Values from experiment

- W: Debye temperature (measured) 315 K
- YBa2Cu3O7 (ceramic, low-temperature limit, from T^3 term of 2-15 K fit, calorimetric): Debye temperature (measured) 430 K
- GaSe (P63/mmc, hexagonal, at 0 K): Debye temperature (measured) 190 K
- Cd (Debye-function fit to heat capacity data, calorimetric): Debye temperature (measured) 168 K
- KCl (from low-temperature heat capacity at T, calorimetric, 8 K): Debye temperature (measured) 222 K
- Ba8Cu6Ge40 (powder, clathrate, diffraction): Debye temperature (measured) 283 K
- RbCl (Fm-3m, NaCl type, from X-ray Debye-Waller factors, diffraction): Debye temperature (measured) 157 K
- ZrN (calorimetric): Debye temperature (measured) 515 K
- NaCl (from heat capacity at T near half the Debye temperature, calorimetric): Debye temperature (measured) 275 K
- K (from Bloch-Grüneisen function, resistivity): Debye temperature (measured) 114 K
- BaF2 (cubic): Debye temperature (measured) 283 K
- B (approximate value): Debye temperature (measured) 1250 K
- Mo (calorimetric, 0 K): Debye temperature (measured) 459 K
- Gd (for T near half the Debye temperature, calorimetric): Debye temperature (measured) 160 K
- PbSe (Fm-3m, cubic NaCl, three-dimensional Debye fit, 50 K to room temperature, calorimetric): Debye temperature (measured) 150 K
- RbCl (from room-temperature elastic constants, elastic, 298 K): Debye temperature (measured) 162 K